Experimental results

(NH4)2VF5(H2O) (Fm-3m, K2PtCl6 type) was studied experimentally, and its unit cell equals a = 8.42 Å.

BaUS3 (powder, GdFeO3 type) was studied experimentally, and its unit cell equals a = 7.44 Å, b = 10.38 Å, c = 7.24 Å.

As measured, LaNi4.7Al0.3 is found to have a unit cell of a = 5.02 Å, c = 4.01 Å.

Tb (α' (α'Dy type), phase stable below -53 C) was studied experimentally, and its unit cell equals a = 3.6 Å, b = 6.24 Å, c = 5.71 Å.

As measured, PrBe13 (Fm-3c, NaZn13 type) is found to have a unit cell of a = 10.37 Å.

As measured, VC is found to have a unit cell of a = 4.18 Å.

Bi2Sr2CuO6 (film, c-axis oriented MBE film, oxygen content not determined) was studied experimentally, and its unit cell equals c = 24.7 Å.

Mn2.7Mg0.1Al0.2O4 (I41/amd, tetragonal spinel, along a) was studied experimentally, and its unit cell equals a = 5.73 Å.

SbI3 (R-3, BiI3 type) was studied experimentally, and its unit cell equals a = 7.48 Å.

CaB2H2 was studied experimentally, and its unit cell equals a = 12.81 Å, b = 4.08 Å, c = 3.9 Å.

As measured, Ni50.3Mn28.5Ga21.2 (14M martensite) is found to have a unit cell of a = 6.02 Å, b = 5.81 Å, c = 5.49 Å.

Zn5CaFe2(AsO4)6(H2O)14 (fahleite) was studied experimentally, and its unit cell equals a = 6.4 Å, b = 11.72 Å, c = 21.9 Å.

As measured, Zr3Sn (Pm-3n, A15, rapidly quenched) is found to have a unit cell of a = 5.65 Å.

CaNpF6 (LaF3 type) was studied experimentally, and its unit cell equals a = 6.92 Å, c = 7.1 Å.

Fe2SiO4 (olivine, 297 K) was studied experimentally, and its unit cell equals a = 4.82 Å, b = 10.48 Å, c = 6.09 Å.

As measured, C (carbyne II) is found to have a unit cell of a = 8.24 Å, c = 7.68 Å.

As measured, Cu (613.7 K) is found to have a unit cell of a = 3.64 Å.

As measured, RuO2 (tetragonal) is found to have a unit cell of a = 4.51 Å, c = 3.11 Å.

As measured, Ca (fcc) is found to have a unit cell of a = 5.58 Å.

Al4Si2C5 (15R) was studied experimentally, and its unit cell equals a = 3.25 Å, c = 40.11 Å.

Ta (Im-3m, bcc, 2495 K) was studied experimentally, and its unit cell equals a = 3.36 Å.

NaNO2 (orthorhombic) was studied experimentally, and its unit cell equals a = 3.57 Å, b = 5.58 Å, c = 5.39 Å.

As measured, FeSbS (gudmundite) is found to have a unit cell of a = 10.02 Å, b = 5.94 Å, c = 6.74 Å.

Ba2Mn8O16 (hollandite) was studied experimentally, and its unit cell equals a = 10.01 Å, b = 2.87 Å, c = 9.75 Å.

As measured, Mn2SnO4 (Fd-3m, spinel) is found to have a unit cell of a = 8.88 Å.

As measured, Pr1.85Th0.15CuO4 (I4/mmm, T', slightly oxygen deficient (O4-y)) is found to have a unit cell of a = 3.97 Å, c = 12.23 Å.

TbInAu (P-62m, powder, Fe2P type) was studied experimentally, and its unit cell equals a = 7.69 Å.

NaAl3(PO4)2(OH)4(H2O)2 (wardite, tetragonal) was studied experimentally, and its unit cell equals c = 19.04 Å.

As measured, Mn1.3Mg0.34Zn0.22Fe0.12SiO4 (olivine) is found to have a unit cell of a = 4.83 Å, b = 10.57 Å, c = 6.17 Å.

CuCe3SnS7 (hexagonal) was studied experimentally, and its unit cell equals c = 6.01 Å.

Nb0.2Mo0.8S2 (P63/mmc, 2H, poorly crystallized, approximate) was studied experimentally, and its unit cell equals a = 3.2 Å, c = 12.05 Å.

Rb3Bi (Fm-3m, Fe3Al type (D0_3)) was studied experimentally, and its unit cell equals a = 8.9 Å.